Experimental results

## KAl2Si3AlO10(OH)2 (muscovite, 298.15 K)
Experimental results
formation enthalpy: -5950 kJ/mol

## Cu8GeS6 (α, 298 K)
Experimental results
formation enthalpy: -426 kJ/mol

## PbO2 (298 K)
Experimental results
formation enthalpy: -274 kJ/mol

## TiB
Experimental results
formation enthalpy: -167 kJ/mol

## NiSi (298 K)
Experimental results
formation enthalpy: -85 kJ/mol

## Sm2(WO4)3
Experimental results
formation enthalpy: -4580 kJ/mol

## ZnWO4 (monoclinic, 298 K)
Experimental results
formation enthalpy: -1270 kJ/mol

## Co0.84Se (selected value from measurements at several compositions, 298.15 K)
Experimental results
formation enthalpy: -55 kJ/mol

## Ag2SeO4 (orthorhombic, 298 K)
Experimental results
formation enthalpy: -431 kJ/mol

## Fe2TiO4 (ulvospinel, 298.15 K)
Experimental results
formation enthalpy: -1500 kJ/mol

## PtS2 (298 K)
Experimental results
formation enthalpy: -109 kJ/mol

## Sn2S3 (orthorhombic, 298 K)
Experimental results
formation enthalpy: -264 kJ/mol

## AlF3 (298 K)
Experimental results
formation enthalpy: -1510 kJ/mol

## CrF2 (298 K)
Experimental results
formation enthalpy: -762 kJ/mol

## TlSCN (298 K)
Experimental results
formation enthalpy: 28 kJ/mol

## KNO2 (monoclinic)
Experimental results
formation enthalpy: -354 kJ/mol

## Mn3C (orthorhombic, 298 K)
Experimental results
formation enthalpy: -17 kJ/mol

## S (monoclinic, 298 K)
Experimental results
formation enthalpy: 0.36 kJ/mol

## Fe3P (298 K)
Experimental results
formation enthalpy: -163 kJ/mol

## KBH4
Experimental results
formation enthalpy: -229 kJ/mol

## TiO2
Experimental results
formation enthalpy: -909 kJ/mol

## Al2O3(H2O) (Pnma, diaspore, 298 K)
Experimental results
formation enthalpy: -2000 kJ/mol

## Ir2S3
Experimental results
formation enthalpy: -234 kJ/mol

## La4Pb3
Experimental results
formation enthalpy: -489 kJ/mol